formula	formation enthalpy (experimental) [kcal/mol]
In2Se3 (298 K)	-82
NH4I (298 K)	-48.43
Tb2O3 (298 K)	-445.6
GeP (impure sample)	-6